Experimental results

Experiment gives Cu3Sn (ε, 298 K) a linear thermal expansion coefficient of 19 10⁻⁶/K.
Experiments find that SrAl0.5Ta0.5O3 (cubic perovskite, 300 K) has a linear thermal expansion coefficient of 9.7 10⁻⁶/K.
Experiment gives S (biaxial crystal, second principal axis) a linear thermal expansion coefficient of 86 10⁻⁶/K.
Experiments find that UN (Fm-3m, rock salt) has a linear thermal expansion coefficient of 9.72 10⁻⁶/K.